When SiO2 is measured, the Abbe number is 68.